Reported measurements

Mo (bulk, crystalline) | measured | superconducting temperature 0.92 K
YNi2B2C (approximate) | measured | superconducting temperature 16 K
Mo80P10B10 (amorphous, metallic glass, highest value reported) | measured | superconducting temperature 9 K
Bi2Sr2CaCu2O8 (oxygen content 8+delta) | measured | superconducting temperature 90 K
Lu0.6Ca0.4Ba1.6Sr0.4Cu3O6.03 (polycrystal, tetragonal RE-123 structure, onset of diamagnetic shielding) | measured | superconducting temperature 53 K
NbTaTiZrGeV | measured | superconducting temperature 8.4 K
Ti0.64Nb0.36 (cold-worked >97% monofilament) | measured | superconducting temperature 9 K
Cu1.8Mo6S8 | measured | superconducting temperature 10 K
Tl1.1Ba2Ca1.8Cu3O9.7 (Tl-1223) | measured | superconducting temperature 110 K
La1.85Sr0.15CuO4 (optimally doped) | measured | superconducting temperature 38 K
Ti72Nb25Fe3 (as-quenched from 900 C, read from plot) | measured | superconducting temperature 7.4 K
UBe13 (bulk superconductivity below this temperature) | measured | superconducting temperature 0.9 K
Ag0.185Zn0.815 | measured | superconducting temperature 0.12 K
Mo2C (L3') | measured | superconducting temperature 2.8 K
SmBa2Cu3O7.01 (orthorhombic 1-2-3, zero resistance) | measured | superconducting temperature 82 K
La1.85Sr0.15CuO4 (approximate) | measured | superconducting temperature 37 K
Tl0.5Pb0.5Sr2CaCu2O7 (overdoped) | measured | superconducting temperature 65 K
ErBa2Cu3O7 (oxygen content 7-δ) | measured | superconducting temperature 88 K
Nb3Sn (film, sputtered film on sapphire, approximate) | measured | superconducting temperature 18 K
In (film, depends on film formation temperature) | measured | superconducting temperature 3.7 K
Nb2Zr | measured | superconducting temperature 10 K
Al (zero magnetic field) | measured | superconducting temperature 1.2 K
Mo6Se7.6S0.4 (polycrystal) | measured | superconducting temperature 5.2 K
Pr2Ba4Cu7O14.28 (polycrystal, zero resistance, vacuum-reduced 72 h, oxygen content approximate) | measured | superconducting temperature 22 K